Measured properties

## Pr2O3 (298 K)
Measured results
heat capacity: 27.487 cal/(mol K)

## H2S2O7 (281 K)
Measured results
heat capacity: 27 cal/(mol K)

## Li (298.15 K)
Measured results
heat capacity: 5.892 cal/(mol K)

## Bi (rhombohedral)
Measured results
heat capacity: 6.2 cal/(mol K)

## InSb (298 K)
Measured results
heat capacity: 11.673 cal/(mol K)

## USi2 (298 K)
Measured results
heat capacity: 20 cal/(mol K)

## C (diamond, 298 K)
Measured results
heat capacity: 1.5 cal/(mol K)

## Li2TiO3 (298 K)
Measured results
heat capacity: 26.54 cal/(mol K)